When MoB (α, load 50 g) is measured, the microindentation hardness is 2350 kgf/mm².

When CuGaSe2 (10 and 20 g loads) is measured, the microindentation hardness is 197 kgf/mm².

When Ca5(PO4)3F (apatite) is measured, the microindentation hardness is 540 kgf/mm².

When Os2Be17 is measured, the microindentation hardness is 940 kgf/mm².

Researchers measured TaB (50 g load) and found that its microindentation hardness is 3130 kgf/mm².

When Se (amorphous) is measured, the microindentation hardness is 42 kgf/mm².

When NaMg3Al6(Si6O18)(BO3)3(OH)4 (dravite, mean, natural mineral) is measured, the microindentation hardness is 1340 kgf/mm².

Researchers measured TaP (tetragonal) and found that its microindentation hardness is 718 kgf/mm².

When AlSb (zinc blende, 20 g load) is measured, the microindentation hardness is 400 kgf/mm².

Researchers measured GaAs (F-43m, (111) face, zincblende, bulk value) and found that its microindentation hardness is 724 kgf/mm².

When TaC0.83 (25 g load, approximate composition, unconfirmed maximum) is measured, the microindentation hardness is 3000 kgf/mm².

Researchers measured PuC (Fm-3m, B1, 50-200 g load, 298 K) and found that its microindentation hardness is 750 kgf/mm².

Researchers measured Si (Fd-3m, diamond) and found that its microindentation hardness is 1000 kgf/mm².

When W2B (film, layer grown by boriding tungsten) is measured, the microindentation hardness is 2000 kgf/mm².

Researchers measured TaSi2 (load 50 g) and found that its microindentation hardness is 1410 kgf/mm².

Researchers measured AlN (average over anisotropy, 300 K) and found that its microindentation hardness is 1200 kgf/mm².